Values from experiment

formula	activation energy of diffusion (measured) [kcal/mol]
Zn0.9949Cu0.0051 (for Zn, along c)	19.5